Reported measurements

formula	Debye temperature (measured) [K]
C (graphite, Debye fit near T/theta = 0.3, calorimetric)	700
Ba8Au6.10Si39.90 (type-I clathrate, calorimetric)	335